Measured properties

Task: give the experimental result for Bi3NbO7 (ceramic, microwave frequency, sintered at 900 C).
Answer: static permittivity 90

Q: What static permittivity has been measured for Ba3Zn0.993Nb1.986W0.014O9 (ceramic, microwave frequency)?
A: 39.

Q: What static permittivity has been measured for Pb0.6Sr0.4Nb2O6 (ceramic)?
A: 755.

Task: give the experimental result for Ba2Ti9O20 (ceramic, at microwave (GHz) frequencies).
Answer: static permittivity 40